## FeGe (P213, B20)
Lab-measured results
unit cell: a = 4.698 Å

## CrP (MnP type, orthorhombic axis corresponding to c of NiAs type)
Lab-measured results
unit cell: c = 5.36 Å

## YbB6 (Pm-3m, D2_1 (CaB6 type))
Lab-measured results
unit cell: a = 4.13 Å

## TlPbAs3S6 (edenharterite)
Lab-measured results
unit cell: b = 47.602 Å